Task: give the experimental result for CsZnGdSe3 (orthorhombic, X-ray density, 153 K).
Answer: density 5.439 g/cm³

Task: give the experimental result for KSr2I5 (4% Eu-doped).
Answer: density 4.39 g/cm³

Q: What density has been measured for B4C (ceramic, rhombohedral, technical-grade ceramic, approximate guide value)?
A: 2.5 g/cm³.

Task: give the experimental result for Zr (α, 293 K).
Answer: density 6.53 g/cm³

Q: What density has been measured for Sn (I41/amd, β (white tin, tetragonal), 293 K)?
A: 7.286 g/cm³.

Q: What density has been measured for CuCl2(H2O)2 (orthorhombic crystals)?
A: 2.51 g/cm³.

Q: What density has been measured for PuF3 (hexagonal, tysonite type)?
A: 9.32 g/cm³.

Q: What density has been measured for (ZrO2)0.9082(Yb2O3)0.0918?
A: 6.6588 g/cm³.